{"formula": "InN (P63mc, film, wurtzite, A1, heteroepitaxial, residual stress)", "source": "measured", "zone-centre TO phonon [cm⁻¹]": 447}
{"formula": "InAs (300 K)", "source": "measured", "zone-centre TO phonon [cm⁻¹]": 218}
{"formula": "C (Fd-3m, film, diamond, polycrystalline film)", "source": "measured", "zone-centre TO phonon [cm⁻¹]": 1332}
{"formula": "AlN (wurtzite, A1, 532 nm excitation, 298 K)", "source": "measured", "zone-centre TO phonon [cm⁻¹]": 610.4}
{"formula": "TlBr (Pm-3m, CsCl type)", "source": "measured", "zone-centre TO phonon [cm⁻¹]": 43}
{"formula": "GaN (β)", "source": "measured", "zone-centre TO phonon [cm⁻¹]": 553}
{"formula": "Ge (Fd-3m, diamond structure, Raman line, 300 K)", "source": "measured", "zone-centre TO phonon [cm⁻¹]": 300.7}
{"formula": "InSb (300 K)", "source": "measured", "zone-centre TO phonon [cm⁻¹]": 179.9}
{"formula": "RbI (Fm-3m, NaCl structure, 80 K)", "source": "measured", "zone-centre TO phonon [cm⁻¹]": 80}
{"formula": "CaF2 (Fm-3m, fluorite, F1u mode)", "source": "measured", "zone-centre TO phonon [cm⁻¹]": 266}
{"formula": "Hg0.91Mn0.09Te (295 K)", "source": "measured", "zone-centre TO phonon [cm⁻¹]": 120}
{"formula": "KI (Fm-3m, NaCl type)", "source": "measured", "zone-centre TO phonon [cm⁻¹]": 101}
{"formula": "RbCl (film, 298 K)", "source": "measured", "zone-centre TO phonon [cm⁻¹]": 116.5}
{"formula": "GaN (P63mc, wurtzite, E1, 300 K)", "source": "measured", "zone-centre TO phonon [cm⁻¹]": 557}
{"formula": "SiC (300 K)", "source": "measured", "zone-centre TO phonon [cm⁻¹]": 791}
{"formula": "NaCl (300 K)", "source": "measured", "zone-centre TO phonon [cm⁻¹]": 163.4}
{"formula": "SrSe (film)", "source": "measured", "zone-centre TO phonon [cm⁻¹]": 142.5}
{"formula": "Si (diamond, bulk unstrained, approximate value)", "source": "measured", "zone-centre TO phonon [cm⁻¹]": 520}
{"formula": "Sn (Fd-3m, diamond, top of optical band, 90 K)", "source": "measured", "zone-centre TO phonon [cm⁻¹]": 200}
{"formula": "MgO (cubic)", "source": "measured", "zone-centre TO phonon [cm⁻¹]": 396}
{"formula": "RbBr (300 K)", "source": "measured", "zone-centre TO phonon [cm⁻¹]": 89.77}
{"formula": "ZnO (P63mc, powder, wurtzite, A1, combustion powder calcined at 1200 C)", "source": "measured", "zone-centre TO phonon [cm⁻¹]": 378}
{"formula": "GaAs", "source": "measured", "zone-centre TO phonon [cm⁻¹]": 268.7}
{"formula": "Ge (Fd-3m, diamond, top of optical band)", "source": "measured", "zone-centre TO phonon [cm⁻¹]": 301}